- Ca2Ta2O7 (Fd-3m, pyrochlore): unit cell (measured) a = 10.42 Å
- GdS (Fm-3m, NaCl type, 298 K): unit cell (measured) a = 5.565 Å
- AgBiS2 (LiFeO2 structure): unit cell (measured) a = 5.648 Å
- CdMg(CO3)2 (hexagonal axes): unit cell (measured) a = 4.777 Å, c = 15.641 Å
- RhSb3 (skutterudite, 298 K): unit cell (measured) a = 9.232 Å
- Hg0.8Mo0.2Ba2Ca2Cu3O8.4 (1223, nominal composition): unit cell (measured) a = 3.854 Å
- Cu2Se (Fm-3m, antifluorite, cubic phase stable above 120 C): unit cell (measured) a = 5.806 Å
- K0.538Na0.462NbO3 (powder, orthorhombic): unit cell (measured) a = 5.626 Å, b = 3.944 Å, c = 5.716 Å
- Mn(NH3)6(BF4)2 (J1_1 (K2PtCl6 type)): unit cell (measured) a = 11.39 Å
- HgBa2CuO4 (P4/mmm, Hg-1201): unit cell (measured) c = 9.513 Å
- Ag5.6Hg1.2GeSe6 (γ-phase, orthorhombic): unit cell (measured) a = 7.696 Å, b = 7.696 Å, c = 10.884 Å
- YOBr (P4/nmm, tetragonal, PbFCl type): unit cell (measured) a = 3.845 Å, c = 8.255 Å
- Ag2CdSnS4 (orthorhombic): unit cell (measured) a = 4.101 Å
- ScNiGe (TiNiSi type): unit cell (measured) a = 6.454 Å, b = 4.071 Å, c = 7.068 Å
- Ag2.7In3.1Te6 (I-42d, polycrystal, chalcopyrite): unit cell (measured) c = 12.58 Å
- Cu (powder, 296 K): unit cell (measured) a = 3.614 Å